Measured properties

According to lab measurements, Cu (polycrystal, wrought, oxygen-free, 99.99+% purity) has a melting point of 1084 °C.